Measured properties

- V3Ge (film, A-15, saturated value after heavy 2 MeV 4He irradiation damage): superconducting temperature (experimental) 1 K
- YBa2Cu3O6.5 (approximate, weakly doped, oxygen content about 6.5): superconducting temperature (experimental) 50 K
- Nb0.67Zr0.33 (Im-3m, A2 (bcc)): superconducting temperature (experimental) 11 K
- FeSe (P4/nmm, β, tetragonal anti-PbO type, bulk, ambient pressure): superconducting temperature (experimental) 8 K
- Tl2Ba2CuO6 (Tl-2201, optimally doped): superconducting temperature (experimental) 90 K
- Gd0.09La0.91Os2 (approximate; ferromagnetic): superconducting temperature (experimental) 6 K
- Bi2Sr2Ca2Cu3O10 (highest value, nominal oxygen content): superconducting temperature (experimental) 110 K
- LaS (Fm-3m, B1 (NaCl type)): superconducting temperature (experimental) 0.84 K
- NbO (NaCl-related, ordered vacancies): superconducting temperature (experimental) 1.2 K
- Pd7P3 (rhombohedral, high temperature): superconducting temperature (experimental) 1 K
- MgB1.82C0.18: superconducting temperature (experimental) 30 K
- YBa2Cu3O7 (film, zero resistance, plasma-enhanced CVD film grown at 580 C): superconducting temperature (experimental) 85 K
- Nb3Sn (Pm-3n, polycrystal, Cr3Si type, arc-melted, annealed at 900 C): superconducting temperature (experimental) 18.1 K
- Nb0.6Ir0.4: superconducting temperature (experimental) 2.2 K
- Cu1.2Mo6S8 (Chevrel, sulphur content 8-y): superconducting temperature (experimental) 5.6 K
- Al (film, epitaxial film about 12 nm thick on III-V heterostructure): superconducting temperature (experimental) 1.48 K
- Ti (P63/mmc, A3): superconducting temperature (experimental) 0.39 K
- MgB2 (typical pure samples): superconducting temperature (experimental) 39 K
- Tl2Ba2CaCu2O8 (onset): superconducting temperature (experimental) 110 K
- UPt3 (onset of upper superconducting phase): superconducting temperature (experimental) 0.5 K
- (Bi0.92Pb0.17)2Sr1.91Ca2.03Cu3.06O10 (oxygen content 10+delta): superconducting temperature (experimental) 104 K
- YBa1.8Gd0.2Cu3O7 (zero resistance, nominal composition): superconducting temperature (experimental) 84 K
- YBa2Cu3O7: superconducting temperature (experimental) 94 K
- TmRh4B4 (CeCo4B4 type): superconducting temperature (experimental) 9.8 K
- YBa2Cu3O6.9 (onset): superconducting temperature (experimental) 93.5 K
- Ca0.34Na0.66Fe2As2 (I4/mmm, ThCr2Si2 type): superconducting temperature (experimental) 33 K
- HgBa2CuO4 (Hg-1201, oxygen-excess O4+delta, formal Cu valence +2.25): superconducting temperature (experimental) 83 K
- Bi2Sr2Ca2Cu3O10 (Bi2223, oxygen content 10+y): superconducting temperature (experimental) 110 K
- Ti63Nb27Cr10 (polycrystal, annealed 1000 C, cold rolled 50%): superconducting temperature (experimental) 7.7 K
- Mo6Se7Br (Chevrel phase, rhombohedral): superconducting temperature (experimental) 7.1 K
- La1.7Tm0.1Sr0.2CuO4 (onset, oxygen content 4-y): superconducting temperature (experimental) 35 K
- PdH (maximum, as H/Pd approaches 1.0): superconducting temperature (experimental) 8 K